Experimental results

formula	heat capacity (lab-measured) [cal/(mol K)]
NiO (298 K)	10.6
NH4I (298 K)	19.54
Zn (mean between 0 and 100 C, 273 to 373 K)	6.14
NaCl (average over 200-400 K, 200 to 400 K)	11.88
Nb (Im-3m, bcc)	6.012
Rb2Si2O5 (298 K)	40.803
MgB12 (293 K)	36.2
CuSO4(H2O)3 (A, 298 K)	48.997
CaSO4 (anhydrite, insoluble form, 298 K)	23.82
KH2PO4 (298 K)	27.765
FeSi2.33 (α, 298 K)	17.62
Mo (298.16 K)	5.61
HgO (mean value over a temperature interval, 296 K)	10.85
V (Im-3m, bcc)	5.905
Fe (298 K)	5.9
In (face-centered tetragonal)	6.39